Experimental results

(NH4)2(HSO4)(H2PO4) was studied experimentally, and its monoclinic angle β equals 101.32 °.
Sr(BrO3)2(H2O) (I2/c setting) was studied experimentally, and its monoclinic angle β equals 91.82 °.
As measured, K3BP2 (monoclinic) is found to have a monoclinic angle β of 110.99 °.
Hg2SnS2Br2 (monoclinic) was studied experimentally, and its monoclinic angle β equals 103.06 °.
Ca3(PO4)2 (α) was studied experimentally, and its monoclinic angle β equals 126.2 °.
KEuGeS4 (monoclinic, 167 K) was studied experimentally, and its monoclinic angle β equals 107.8 °.
As measured, K2ZrSi2O7 (khibinskite, natural mineral) is found to have a monoclinic angle β of 116.5 °.
As measured, Co2P2O7(H2O)2 is found to have a monoclinic angle β of 94.77 °.
As measured, HfO2 (monoclinic baddeleyite, 298 K) is found to have a monoclinic angle β of 99.35 °.
Li3TaO4 (β (low-temperature)) was studied experimentally, and its monoclinic angle β equals 117.05 °.
Gd0.4Tb0.6Ni was studied experimentally, and its monoclinic angle β equals 101.9 °.
Na2V6O16(H2O)3 (barnesite) was studied experimentally, and its monoclinic angle β equals 95 °.
As measured, Pb4FeSb6S14 (jamesonite) is found to have a monoclinic angle β of 91.8 °.
As measured, Cu3Bi2S3I3 is found to have a monoclinic angle β of 110.57 °.
BaAlF5 (β) was studied experimentally, and its monoclinic angle β equals 92.4 °.
As measured, K2ZrSi2O7 (khibinskite, synthetic) is found to have a monoclinic angle β of 117.07 °.